Experimental results

YbVO3 (orthorhombic perovskite, Pbnm, 298 K) by measurement -> unit cell a = 5.23 Å, b = 5.578 Å, c = 7.54 Å
EuBa2Cu3O6.59 (tetragonal) by measurement -> unit cell a = 3.86 Å, c = 11.73 Å
Fe (Im-3m, α, bcc) by measurement -> unit cell a = 2.863 Å
Li0.5Fe1.5CrO4 (spinel) by measurement -> unit cell a = 8.292 Å